Measured properties

In the laboratory, Si (Fd-3m, powder, Si136 clathrate, guest-free, third-order Birch-Murnaghan fit, 298 K) shows a bulk modulus of 90 GPa.
According to lab measurements, AlN has a bulk modulus of 228 GPa.